compound, source, refractive index
"Al2SiO4F2 (at 589 nm, topaz, F end member, least principal value)", experimental, 1.606
"TiO2 (P42/mnm, at 589 nm, rutile, along c)", experimental, 2.908
"Pb5(AsO4)3Cl (P63/m, at 589 nm, mimetite, in the basal plane)", experimental, 2.144
"Na2HPO3(H2O)5 (at 589 nm, 298 K)", experimental, 1.443
"ZrSiO4 (at 589 nm, beccarite (zircon variety), biaxial variety of zircon, middle principal value)", experimental, 1.9277
CsClO4 (at 589 nm), experimental, 1.48
"Na2B4O5(OH)4(H2O)3 (at 589 nm, tincalconite, mineral, anisotropic)", experimental, 1.46
InAs0.6P0.4 (at 5000 nm), experimental, 3.3
(NH4)2BeF4 (greatest principal value), experimental, 1.404
"KAlSi3O8 (at 589 nm, microcline)", experimental, 1.53
"MgAl2O4 (Fd-3m, at 589 nm, spinel)", experimental, 1.728
"Sb3Al5O14(OH)2 (at 589 nm, bahianite, least principal value)", experimental, 1.81
"CaMgSiO4 (at 589 nm, monticellite, least principal value)", experimental, 1.641
"Mg3Si2O5(OH)4 (at 589 nm, antigorite, greatest principal value)", experimental, 1.552
"ZnSO4(H2O)7 (at 486 nm, orthorhombic, least principal value)", experimental, 1.462
LiBeF3, experimental, 1.35